Values from experiment

formula	unit cell (experimental)
W2N (fcc metal lattice, 298 K)	a = 4.126 Å
GaAs0.6P0.4 (300 K)	a = 5.572 Å
Ca5(PO4)2SiO4 (silicocarnotite, Pmcn setting)	c = 6.72 Å
TaC0.994 (Fm-3m, NaCl type)	a = 4.455 Å